Researchers measured Li2NiF4 and found that its Curie-Weiss temperature is 0 K. Researchers measured Fe0.076Au0.924 (approximate, spin-glass alloy) and found that its Curie-Weiss temperature is 4 K. Researchers measured Ti0.278Fe0.242Al0.480 and found that its Curie-Weiss temperature is -6 K. When CeAu2Sn2 is measured, the Curie-Weiss temperature is -0.4 K. Researchers measured EuErCuTe3 (Cmcm, KZrCuS3 type, Curie-Weiss fit 50-300 K) and found that its Curie-Weiss temperature is -4 K. Researchers measured Mn3In (I-43m, gamma-brass (D8_2) type, from high-temperature asymptote) and found that its Curie-Weiss temperature is -400 K. When YbAgCu4 (approximate) is measured, the Curie-Weiss temperature is -16 K. Researchers measured HoCoSi2 (Cmcm, CeNiSi2 type) and found that its Curie-Weiss temperature is -6 K. When HoAu (Pm-3m, CsCl type) is measured, the Curie-Weiss temperature is 0 K. When Yb2O2S (P-3m1) is measured, the Curie-Weiss temperature is -6.5 K. Researchers measured YbCo2Zn19.62Cu0.38 (fitted above 100 K, along [111]) and found that its Curie-Weiss temperature is -4.4 K. When CeMgZn2 (Fm-3m, polycrystal, Heusler-type cubic, fit above 100 K) is measured, the Curie-Weiss temperature is -73 K.